composition	magnetic anisotropy constant (measured) [MJ/m³]
MnFe2O4 (spinel, K1, 298 K)	-0.004